Be2(OH)(BO3) (Pbca, at 589 nm, hambergite, natural crystal, Sweden, greatest principal value) by measurement -> refractive index 1.6311